Measured properties

- Cu (Fm-3m, fcc): Young's modulus (lab-measured) 120 GPa
- Tl (hexagonal): Young's modulus (lab-measured) 8.1 GPa
- Pu (298 K): Young's modulus (lab-measured) 96.5 GPa
- Si3N4 (ceramic, hot-pressed, average of commercial grades): Young's modulus (lab-measured) 317 GPa
- Cu (polycrystal, mean, random grain orientation): Young's modulus (lab-measured) 110 GPa
- BeO (ceramic, typical value): Young's modulus (lab-measured) 360 GPa
- Si3N4 (whisker): Young's modulus (lab-measured) 390 GPa
- SiC (fiber): Young's modulus (lab-measured) 406 GPa
- Fe (polycrystal, Swedish iron wire, no current, 298 K): Young's modulus (lab-measured) 202.77 GPa
- B4C (ceramic, density 2.50 g/cm3): Young's modulus (lab-measured) 460 GPa
- Si4Al2O2N6 (ceramic, β): Young's modulus (lab-measured) 230 GPa
- Mn (cubic): Young's modulus (lab-measured) 201 GPa
- C (Fd-3m, diamond, along [111], 298 K): Young's modulus (lab-measured) 1171.9 GPa
- La (dhcp, 300 K): Young's modulus (lab-measured) 36.6 GPa
- LiF (Fm-3m, polycrystal, NaCl structure, Voigt-Reuss-Hill average of single-crystal constants, 298 K): Young's modulus (lab-measured) 118.64 GPa
- UO2 (Fm-3m, fluorite): Young's modulus (lab-measured) 180 GPa